Laboratory data

formula	linear thermal expansion coefficient (measured) [10⁻⁶/K]
InP (293 to 633 K)	4.8
MgAl2O4 (Fd-3m, spinel, 273 to 1473 K)	9.3
Fe2B (I4/mcm, CuAl2 type, 373 to 1073 K)	9.2
CaSO4(H2O)2 (gypsum, along second principal axis of thermal ellipsoid, 285 to 298 K)	1.6
BaZrO3 (298 to 773 K)	7.8
ZnO (293 K)	4.3
B4C (mean linear coefficient, 273 to 1273 K)	4.5
SiO2 (ITQ-3 zeolite, pure-silica zeolite, mean linear, 323 to 773 K)	-11
LaNbO4 (I41/a, scheelite, Ti-doped on Nb site, 773 to 1273 K)	7
Sn (tetragonal, largest principal-axis value)	30
Cr (173 to 473 K)	6.2
TiN (Fm-3m, NaCl type, nominal 20-1000 C mean, from bond distances, 293 to 1273 K)	9.4
Sm2O3	8.5
PbTe (613 K)	20
AlN (along a, 293 K)	3.7
SiC (1600 K)	5.7
Si (film, doped polysilicon, about 16 ohm/square, 293 to 673 K)	3
SiO2 (amorphous, vitreous silica, 400 K)	0.56
W (Im-3m, bcc)	4.6
Ni0.749Al0.225Cr0.026 (alloy prepared from pure metals, 524 K)	13
Cs8Cd4Sn42 (powder, clathrate type I, 20 to 298 K)	9.7
TiO2 (in the basal plane)	7
BaZr0.9Y0.1O3 (perovskite, oxygen-deficient (O3-delta), in vacuum, 373 to 1123 K)	8.8
Y3Al5O12 (Ia-3d, garnet)	9.1